Table 4. Band-gap energy of some solids
Material	$E_g$ (eV)
MgTe	3.5
Al2Mg3	0
Mg2Ge	0.54
Mg2NiH4	1.68